- K2.89Li1.55Nb5.11O15 (tetragonal, constant electric field): elastic constant C11 (experimental) 220 GPa
- Al2SiO5 (andalusite, 298 K): elastic constant C11 (experimental) 233 GPa
- (ZrO2)0.9187(Y2O3)0.0813 (cubic, 298 K): elastic constant C11 (experimental) 401 GPa
- Cu2O: elastic constant C11 (experimental) 116 GPa
- CsGa(SO4)2(H2O)12 (alum): elastic constant C11 (experimental) 31 GPa
- Mo (bcc): elastic constant C11 (experimental) 460 GPa
- Al (298 K): elastic constant C11 (experimental) 106 GPa
- Si (lightly doped, 300 K): elastic constant C11 (experimental) 166 GPa
- Al3Ti (tetragonal): elastic constant C11 (experimental) 218 GPa
- In (bct, 429.7 K): elastic constant C11 (experimental) 41 GPa
- Zr (P63/mmc, α, 73 K): elastic constant C11 (experimental) 154 GPa
- Ta (bcc): elastic constant C11 (experimental) 261 GPa
- AgBr (Fm-3m, NaCl type, adiabatic, 300 K): elastic constant C11 (experimental) 56 GPa
- Cu0.9231Si0.0769: elastic constant C11 (experimental) 166 GPa
- ZnS (hexagonal, 298 K): elastic constant C11 (experimental) 124 GPa
- NaCl: elastic constant C11 (experimental) 49 GPa
- Sc (hexagonal, 298 K): elastic constant C11 (experimental) 99 GPa
- Mg (P63/mmc, hcp, adiabatic, 298 K): elastic constant C11 (experimental) 59 GPa
- Ti0.596Nb0.404 (bcc, annealed 65 h at 1700 C): elastic constant C11 (experimental) 156 GPa
- Nb3Sn (24.5 at.% Sn, ultrasonic, 300 K): elastic constant C11 (experimental) 254 GPa
- BaF2 (adiabatic, 298 K): elastic constant C11 (experimental) 90 GPa
- Li (Im-3m, bcc, adiabatic, 298 K): elastic constant C11 (experimental) 13 GPa
- Mg2SiO4 (forsterite): elastic constant C11 (experimental) 328 GPa
- Fe (adiabatic, 298 K): elastic constant C11 (experimental) 228 GPa